{"formula": "Al2O3 (ceramic, 95% dense, 99.5% purity, 20 um grains)", "source": "experimental", "Poisson's ratio": 0.231}
{"formula": "Ni3Al (Pm-3m, L1_2)", "source": "experimental", "Poisson's ratio": 0.3}
{"formula": "Sc (P63/mmc, hcp, α, 298 K)", "source": "experimental", "Poisson's ratio": 0.279}
{"formula": "ZnS", "source": "experimental", "Poisson's ratio": 0.3}
{"formula": "H2O (P63/mmc, ice, isotropic aggregate average from single-crystal elastic constants, 270 K)", "source": "experimental", "Poisson's ratio": 0.326}
{"formula": "Re", "source": "experimental", "Poisson's ratio": 0.3}
{"formula": "CsI (Pm-3m, CsCl type, Hill average of measured single-crystal constants, 298 K)", "source": "experimental", "Poisson's ratio": 0.258}
{"formula": "Ti (polycrystal, annealed, commercial purity)", "source": "experimental", "Poisson's ratio": 0.36}
{"formula": "SiC (ceramic, alpha, sintered, nearly fully dense, B and C sintering aids, 298 K)", "source": "experimental", "Poisson's ratio": 0.14}
{"formula": "SiO2 (amorphous, fused silica, fused silica sample I)", "source": "experimental", "Poisson's ratio": 0.17}
{"formula": "TiC (298 K)", "source": "experimental", "Poisson's ratio": 0.188}
{"formula": "Ho (polycrystal, 298 K)", "source": "experimental", "Poisson's ratio": 0.23}
{"formula": "Na2Al2Si3O10(H2O)2 (natrolite, isotropic polycrystalline average)", "source": "experimental", "Poisson's ratio": 0.25}
{"formula": "Ar (solid, Hill average of single-crystal elastic constants, 76.8 K)", "source": "experimental", "Poisson's ratio": 0.261}
{"formula": "NaBr (Fm-3m, rock salt, Hill average of single-crystal elastic constants, 300 K)", "source": "experimental", "Poisson's ratio": 0.254}
{"formula": "Al2O3 (R-3c, α-Al2O3, Hill average of single-crystal constants, 300 K)", "source": "experimental", "Poisson's ratio": 0.234}